NbBe₁₂ is a metal (Eg = 0 eV).

Nb₄N₃ is a metal (Eg = 0 eV).

Nb0.1Ti0.9 is metallic, so its energy gap is 0 eV.

NbPbS₃ is a metallic conductor, and has no energy gap.